Laboratory data

When LiB3O5 (along z) is measured, the linear thermal expansion coefficient is 34 10⁻⁶/K.